Measurements on CsI (Pm-3m, CsCl type, Hill average of single-crystal elastic constants, 286 K) yield a longitudinal speed of sound of 2.225 km/s.
By experiment, one obtains for Fe (α, along [110], 293 K) a longitudinal speed of sound of 6.24 km/s.
Measurements on C60 (3D-polymerized fullerite, ultrahard, quenched after synthesis at 13 GPa and 1670 K) yield a longitudinal speed of sound of 17 km/s.
By experiment, one obtains for LiTaO3 (3m, along [001]) a longitudinal speed of sound of 6.19 km/s.
Measurements on Ti (iodide titanium crystal bar) yield a longitudinal speed of sound of 6.05 km/s.
By experiment, one obtains for Fe (plate (bulk) velocity) a longitudinal speed of sound of 5.85 km/s.
Measurements on CuCl (F-43m, zincblende, Hill average from single-crystal stiffnesses) yield a longitudinal speed of sound of 3.512 km/s.
By experiment, one obtains for Al2SiO5 (Pnma, sillimanite, Voigt average of single-crystal stiffnesses) a longitudinal speed of sound of 9.652 km/s.
By experiment, one obtains for Ta (cubic, 0 K) a longitudinal speed of sound of 4.158 km/s.
By experiment, one obtains for CaGeO3 (perovskite) a longitudinal speed of sound of 8.15 km/s.
By experiment, one obtains for Pb2MoO5 (along a) a longitudinal speed of sound of 2.96 km/s.
By experiment, one obtains for BeO (298 K) a longitudinal speed of sound of 12.16 km/s.